Values from experiment

Q: What activation energy of diffusion has been measured for Si (for Fe, 573 to 1473 K)?
A: 0.68 eV.

Q: What activation energy of diffusion has been measured for Fe (α, for C)?
A: 0.85861 eV.

Task: give the experimental result for Nb (dilute, for Fe, 1673 to 2323 K).
Answer: activation energy of diffusion 3.38 eV

Q: What activation energy of diffusion has been measured for Nb (for P, 1573 to 2073 K)?
A: 2.2333 eV.

Q: What activation energy of diffusion has been measured for Ge (for Zn, 873 to 1123 K)?
A: 2.5 eV.

Q: What activation energy of diffusion has been measured for CaCO3 (R-3c, calcite, diffusion normal to {10-14}, for Nd, 873 to 1123 K)?
A: 1.5547 eV.

Task: give the experimental result for Fe (Fm-3m, fcc, for C).
Answer: activation energy of diffusion 1.43 eV

Task: give the experimental result for ZrH1.98 (dihydride phase, near stoichiometric limit, for H).
Answer: activation energy of diffusion 1.1 eV

Q: What activation energy of diffusion has been measured for KCl (for Na, 843 to 1023 K)?
A: 1.75 eV.

Task: give the experimental result for Si (amorphous, film, hydrogenated a-Si:H, deposited at 25 C, approximate, for H).
Answer: activation energy of diffusion 2.3 eV

Q: What activation energy of diffusion has been measured for La0.6Sr0.4CoO3 (film, grain bulk, approximate, oxygen-deficient, for Sr)?
A: 3.5 eV.

Task: give the experimental result for Co (for Co, 1273 to 1573 K).
Answer: activation energy of diffusion 2.6886 eV

Q: What activation energy of diffusion has been measured for Ge (interstitial oxygen, for O, 553 to 1043 K)?
A: 2.076 eV.

Task: give the experimental result for Mg2SiO4 (for O, 1745 to 2007 K).
Answer: activation energy of diffusion 4.29 eV

Q: What activation energy of diffusion has been measured for GaP (below 900 C, at fixed Zn concentration C; D varies as C^0.45, for Zn)?
A: 2.5 eV.

Q: What activation energy of diffusion has been measured for Pd (fcc, dilute limit, higher of two temperature ranges, for H)?
A: 0.23 eV.

Q: What activation energy of diffusion has been measured for Si (amorphous, film, hydrogenated a-Si:H, p-type, 1000 ppm gas-phase boron doping, deuterium tracer, for H, 403 to 573 K)?
A: 1.4 eV.

Task: give the experimental result for Ni (fcc, for T, 670 to 1270 K).
Answer: activation energy of diffusion 0.395 eV

Q: What activation energy of diffusion has been measured for Co (for Co)?
A: 2.9054 eV.

Q: What activation energy of diffusion has been measured for Si (for C)?
A: 2.92 eV.

Task: give the experimental result for Si (isolated interstitial oxygen, without hydrogen enhancement, for O).
Answer: activation energy of diffusion 2.6 eV

Q: What activation energy of diffusion has been measured for NiO (volume diffusion, in air, for Ni, 1573 to 2023 K)?
A: 2.9 eV.

Task: give the experimental result for Mo (for W, 1973 to 2533 K).
Answer: activation energy of diffusion 4.77 eV

Q: What activation energy of diffusion has been measured for Ge (surface P above 1e19 cm-3, refit of measured data, for P, 873 to 1183 K)?
A: 2.53 eV.

Q: What activation energy of diffusion has been measured for Si (low doping concentration, for P)?
A: 3.66 eV.

Task: give the experimental result for CoO (oxygen pressure 0.21 atm, for O, 1423 to 1773 K).
Answer: activation energy of diffusion 4.2 eV

Task: give the experimental result for W (Im-3m, bcc, for W).
Answer: activation energy of diffusion 6.2141 eV

Q: What activation energy of diffusion has been measured for Ge (intrinsic diffusion, low P concentration, for P, 873 to 1193 K)?
A: 2.85 eV.

Q: What activation energy of diffusion has been measured for NaCl (intrinsic range, single-vacancy part (vacancy-pair contribution subtracted), for Cl)?
A: 1.92 eV.

Q: What activation energy of diffusion has been measured for Ni0.97S (for Ni, in the basal plane, 998 to 1153 K)?
A: 1.11 eV.

Task: give the experimental result for Si (intrinsic diffusion, for As).
Answer: activation energy of diffusion 4.08 eV

Q: What activation energy of diffusion has been measured for BaF2 (Fm-3m, fluorite, for F)?
A: 1.6 eV.